Pb3UO6 (powder) | experimental | unit cell a = 13.719 Å, b = 12.351 Å, c = 8.213 Å
Nb (bcc) | experimental | unit cell a = 3.306 Å